Values from experiment

- CuCl (2p3/2, for Cu): core-level binding energy (experimental) 932.6 eV
- Re (N5, for Re): core-level binding energy (experimental) 260 eV
- Mo0.85Re0.15S2 (3d5/2, Mo adjacent to a Re atom, for Mo): core-level binding energy (experimental) 229.4 eV
- ZrO2 (amorphous, film, 3d, for Zr): core-level binding energy (experimental) 182.4 eV